HfO2 (at 480 nm) by measurement -> refractive index 2.08
(NH4)2MnF5 (at 620 nm, middle principal value) by measurement -> refractive index 1.462
NaCl (at 903 nm) by measurement -> refractive index 1.534
LiNbO3 (at 1064 nm, congruent melting composition, in the basal plane) by measurement -> refractive index 2.2325
Ba2NaNb5O15 (at 501.7 nm, least principal value, 293 K) by measurement -> refractive index 2.265
Cu2Mg2(PO4)2(OH)2(H2O)5 (at 589 nm, nissonite, least principal value) by measurement -> refractive index 1.584
Zn5(OH)8Cl2(H2O) (R-3m, at 589 nm, simonkolleite, along c) by measurement -> refractive index 1.7
Pt(NH3)5Cl(SO4)Cl (greatest principal value) by measurement -> refractive index 1.706
Fe3Al2Si3O12 (at 589 nm, almandine, natural mineral) by measurement -> refractive index 1.83
Mg5(BO3)O(OH)5(H2O)2 (C2/m, at 589 nm, wightmanite, greatest principal value) by measurement -> refractive index 1.602
Ba2NaNb5O15 (at 532 nm, least principal value) by measurement -> refractive index 2.256
KPu(SO4)2(H2O)2 (at 589 nm, middle principal value) by measurement -> refractive index 1.573
NH4NO3 (Pmmn, at 502 nm, orthorhombic, stable -18 to 32 C, least principal value) by measurement -> refractive index 1.416
Li2SiF6(H2O)2 (at 589 nm, least principal value) by measurement -> refractive index 1.296
NaCl (at 10600 nm) by measurement -> refractive index 1.4907
NaSi3GaO8 (at 589 nm, least principal value) by measurement -> refractive index 1.552